formula, source, plasma energy [eV]
"K (Im-3m, bcc)", experimental, 3.72
"Al (film, thick opaque film, intraband, 298 K)", experimental, 12.5
"GdP (Fm-3m, rocksalt, interband contribution subtracted, 300 K)", experimental, 1.53
Nb (from infrared Drude fit), experimental, 7.21